Values from experiment

formula & method & cohesive energy [kJ/mol] \\
\hline
Y (atomization enthalpy at 298 K, 298 K) & experiment & 431 \\
AuI & experiment & 501 \\
W (sublimation energy) & experiment & 859 \\
Al (heat of sublimation at 25 C, 298 K) & experiment & 326 \\
Rh (Fm-3m, A1 (fcc), enthalpy of sublimation at 298 K, 298 K) & experiment & 553 \\
Ge (atomization enthalpy at 298 K, 298 K) & experiment & 377 \\
Cs (enthalpy of atomization to monatomic gas at 298 K, 298 K) & experiment & 77 \\
V (enthalpy of atomisation at 298 K, not 0 K, 298 K) & experiment & 516 \\
Fe (0 K) & experiment & 414 \\
K (sublimation enthalpy to atoms at 298 K, 298 K) & experiment & 90 \\
Mo (Im-3m, bcc) & experiment & 658 \\
Ag (heat of sublimation at 0 K, 0 K) & experiment & 284 \\
Rh (enthalpy of atomization) & experiment & 556 \\
Sr (atomization enthalpy at 298 K, not 0 K, 298 K) & experiment & 164 \\
Ir (sublimation enthalpy) & experiment & 669 \\
Ge (standard enthalpy of atomisation) & experiment & 372 \\
Si (Fd-3m, A4) & experiment & 446 \\
Pb (formation enthalpy of gaseous atoms) & experiment & 196 \\
Al (enthalpy of atomisation at 298 K, 298 K) & experiment & 329 \\
Lu (enthalpy of sublimation) & experiment & 428 \\
C (atomisation enthalpy) & experiment & 715 \\
Hg (solid, sublimation energy) & experiment & 62 \\
Pb (standard enthalpy of atomisation) & experiment & 196 \\
La (standard enthalpy of atomization, 298 K) & experiment & 431 \\